Reported measurements

[experimental] Fe2SiO4 (Pnma, olivine, mean, octahedral site A(1); natural crystal, about 10% Mg, for Fe-O): bond length = 2.16 Å
[experimental] KZnF3 (perovskite, for Zn-F): bond length = 2.03 Å
[experimental] InLiTe2 (I-42d, chalcopyrite, for Li-Te): bond length = 2.725 Å
[experimental] B (R-3m, α-rhombohedral, bond between B12 icosahedra, for B-B): bond length = 1.64 Å